Reported measurements

Experiment gives Tl2Ca2Ba2(Cu0.98Fe0.02)3O10 (powder, 2223, tetragonal, doublet 1, 52% area, for Fe, 298 K) a quadrupole splitting of 1.12 mm/s.
Experiments find that FeO(OH) (akaganéite, magnetically ordered, first of three sextets, for Fe, 4.2 K) has a quadrupole splitting of 0.02 mm/s.
Experiment gives FeSi2 (β, second of two Fe sites, for Fe) a quadrupole splitting of 0.44 mm/s.
Experiments find that EuCoO3 (given as eVzzQ, for Eu, 297.1 K) has a quadrupole splitting of 5.76 mm/s.
Experiment gives NpNi2 (for Np, 4.2 K) a quadrupole splitting of 1 mm/s.
Experiments find that SnWO4 (powder, α, for Sn, 298 K) has a quadrupole splitting of 1.18 mm/s.
Experiment gives Mg0.89Fe0.11SiO3 (clinopyroxene, Fe2+ at octahedral M2 site, for Fe, 298 K) a quadrupole splitting of 2.11 mm/s.
Experiment gives La2Fe14B (16k1 site, for Fe, 298 K) a quadrupole splitting of 0.12 mm/s.
Experiment gives MnFe2(PO4)2(OH)2(H2O)6 (strunzite, Fe3+ at M2 site, for Fe) a quadrupole splitting of 0.65 mm/s.
Experiment gives (Mg0.99Fe0.01)3Si2O5(OH)4 (antigorite, octahedral Fe2+, for Fe, 298 K) a quadrupole splitting of 2.7 mm/s.
Experiment gives Sn2ClF3 (for Sn) a quadrupole splitting of 1.29 mm/s.
Experiments find that Fe2F5(H2O)7 (Fe3+ in FeF5(OH2) octahedra, for Fe, 297 K) has a quadrupole splitting of 0.59 mm/s.